Experimental results

Ca2BaSi3O9 (walstromite, synthetic, triclinic reduced cell) by measurement -> unit cell a = 6.723 Å, b = 9.616 Å, c = 6.733 Å
Co64V15Si21 (I4/mmm, polycrystal, D0_22, 298 K) by measurement -> unit cell a = 3.693 Å, c = 6.579 Å
AgFe3(SO4)2(OH)6 (argentojarosite, synthetic, 96 mol % Ag) by measurement -> unit cell a = 7.348 Å, c = 16.551 Å
In2Te3 (R-3m, tetradymite type, high-pressure phase) by measurement -> unit cell a = 4.27 Å, c = 29.65 Å
Tl1.7Ba2Ca1.06Cu2.32O8 (tetragonal, unspecified oxygen excess) by measurement -> unit cell a = 3.857 Å, c = 29.39 Å
CaZn5 (P6/mmm, CaZn5 type) by measurement -> unit cell a = 5.416 Å, c = 4.191 Å
Bi0.3Pb0.7Mn0.3Ti0.7O3 (cubic perovskite, 855 K) by measurement -> unit cell a = 3.947 Å
CuY3SnSe7 (hexagonal) by measurement -> unit cell a = 10.127 Å, c = 6.359 Å